Reported measurements

Task: give the experimental result for K2Cu(SO4)2(H2O)6 (at 434 nm, greatest principal value).
Answer: refractive index 1.5134

Task: give the experimental result for Ta2O5 (film, at 550 nm, sputtered film).
Answer: refractive index 2.06

Task: give the experimental result for CaAl2Si4O12(H2O)2 (C2/c, at 589 nm, wairakite, least principal value).
Answer: refractive index 1.498

Q: What refractive index has been measured for CdS (typical approximate value)?
A: 2.34.

Q: What refractive index has been measured for Al23O27N5 (ALON)?
A: 1.79.

Task: give the experimental result for Ca2B4O4(OH)7Cl(H2O)7 (C2/c, at 589 nm, hydrochlorborite, greatest principal value).
Answer: refractive index 1.521

Q: What refractive index has been measured for SrCO3 (Pnma, at 589 nm, strontianite, greatest principal value)?
A: 1.67.

Q: What refractive index has been measured for AlPO4 (at 600 nm, along c, 298 K)?
A: 1.5334.